Reported measurements

TaC0.70 (γ) was studied experimentally, and its resistivity equals 126 μΩ cm.
Sc was studied experimentally, and its resistivity equals 50 μΩ cm.
Cu0.009Ni0.991 (1 wt% Cu, 400 K) was studied experimentally, and its resistivity equals 13 μΩ cm.
Cu0.893Ni0.107 (90 wt% Cu, 300 K) was studied experimentally, and its resistivity equals 14 μΩ cm.
Pt0.9746Ir0.0254 (298 K) was studied experimentally, and its resistivity equals 15 μΩ cm.
Pt (300 K) was studied experimentally, and its resistivity equals 9.8 μΩ cm.
ZrSi2 (film, minimum, rapid thermal processing at 820 C) was studied experimentally, and its resistivity equals 38 μΩ cm.
As measured, Sn (504 K) is found to have a resistivity of 22 μΩ cm.